Reported measurements

Task: give the experimental result for AlDyNi4 (P6/mmm, polycrystal, CaCu5 type).
Answer: Curie temperature 14 K